Values from experiment

[measured] K4OBr2 (I4/mmm, anti-K2NiF4 type, for K-O): bond length = 2.567 Å
[measured] Pb3O4 (P42/mbc, minium, Pb(II)-O, two longer bonds, for Pb-O): bond length = 2.225 Å
[measured] Li(NH4)SO4 (mean over LiO4 tetrahedron, for Li-O): bond length = 1.91 Å
[measured] CuIr2S4 (Fd-3m, cuproiridsite, octahedral site, for Ir-S): bond length = 2.367 Å
[measured] Hg0.85S0.15Ba2CuO4.3 (P4/mmm, powder, Hg-1201 type, nominal x=0.15, as prepared, extra interstitial oxygen not counted in formula, for Cu-O): bond length = 1.9493 Å
[measured] TbCo2Si2 (I4/mmm, ThCr2Si2 type, for Co-Si): bond length = 2.283 Å
[measured] (ClS)2N(MoCl5(NSCl)) (P21/c, Cl(4), cis to N in anion, for Mo-Cl): bond length = 2.348 Å
[measured] Ag2H2P2O7 (Fddd, P-OH bond, longer of two, for P-O): bond length = 1.54 Å
[measured] Pr2Hf3(MoO4)9 (average, second Hf-O polyhedron, for Hf-O): bond length = 2.07 Å
[measured] Ni5SnB2O10 (Pnma, B(1) site, one of three distances, for B-O): bond length = 1.38 Å
[measured] Np (Im-3m, γ, high-temperature phase, for Np-Np): bond length = 3.05 Å
[measured] Sr1.96Eu0.04IrO4 (I41/acd, powder, tetragonal, in-plane Ir-O1, for Ir-O): bond length = 1.973 Å
[measured] RuSe2 (Pa-3, pyrite type, for Ru-Se): bond length = 2.473 Å
[measured] LiNi0.65Co0.15Mn0.2O2 (R-3m, 3a site, average over mixed cations, for Co-O): bond length = 1.973 Å
[measured] Pt (cF4, for Pt-Pt, 298 K): bond length = 2.774 Å
[measured] ZrCl3 (for Zr-Cl): bond length = 2.54 Å